Measured properties

## Ge (diamond, donor, substitutional, for P)
Experimental results
defect level below the conduction band: 0.012 eV

## Si (donor, approximate typical value, for P)
Experimental results
defect level below the conduction band: 0.045 eV